Laboratory data

By experiment, one obtains for TiO2 (2p3/2, for Ti) a core-level binding energy of 458.6 eV. By experiment, one obtains for YBa2Cu3O7 (1s, O in Ba-O planes, fitted component, for O) a core-level binding energy of 527.4 eV. Measurements on SrCO3 (3d5/2, carbonate formed on metal, for Sr) yield a core-level binding energy of 133.8 eV. Measurements on SrO (film, 1s, for O) yield a core-level binding energy of 528.5 eV. By experiment, one obtains for C3N4 (powder, graphitic (g-C3N4), 1s, pyrrolic N component; adventitious C 1s at 284.6 eV, for N) a core-level binding energy of 399.7 eV. Measurements on RuO3 (1s, for O) yield a core-level binding energy of 530.7 eV. Measurements on PbSe (1s, Na as dopant in Na and Cl doped PbSe, for Na) yield a core-level binding energy of 1071.5 eV. Measurements on As (3p3/2, for As) yield a core-level binding energy of 141 eV. By experiment, one obtains for Ni (2p1/2, for Ni) a core-level binding energy of 870 eV. Measurements on SnS2 (3d5/2, for Sn) yield a core-level binding energy of 486.45 eV. By experiment, one obtains for Al2O3 (film, 2p, minor component of passive film on Ti-6Al-4V, for Al) a core-level binding energy of 74.3 eV. Measurements on Cu2O (2p, for Cu) yield a core-level binding energy of 932.5 eV. By experiment, one obtains for Ni (Ni 2p3/2, referenced to Au 4f 84.0 eV, for Ni) a core-level binding energy of 852.9 eV. Measurements on CuInS2 (film, 2p, In-rich film, for S) yield a core-level binding energy of 162.7 eV. Measurements on As (M2 (3p1/2), for As) yield a core-level binding energy of 147 eV. By experiment, one obtains for WS2 (film, 2p1/2, for S) a core-level binding energy of 163.18 eV. By experiment, one obtains for ZnO (1s, for O) a core-level binding energy of 530.8 eV. By experiment, one obtains for Au (4f, higher-energy line of doublet, approximate, for Au) a core-level binding energy of 88 eV. Measurements on TiO2 (film, 2p3/2, for Ti) yield a core-level binding energy of 459.1 eV. By experiment, one obtains for Dy (5p, doublet not resolved, for Dy) a core-level binding energy of 26 eV. Measurements on Zr0.76Fe0.24 (amorphous, 2p3/2, argon-sputtered meltspun ribbon, for Fe) yield a core-level binding energy of 707 eV. Measurements on As2O5 (O 1s, average of database entries, for O) yield a core-level binding energy of 531.7 eV. Measurements on Sb2O3 (4p, for Sb) yield a core-level binding energy of 101 eV. By experiment, one obtains for NiSO4 (1s, C 1s = 285.0 eV reference, for O) a core-level binding energy of 532.1 eV.